Measured properties

formula, source, zone-centre TO phonon [cm⁻¹]
"GaSb (F-43m, zincblende, 4.2 K)", lab-measured, 230.5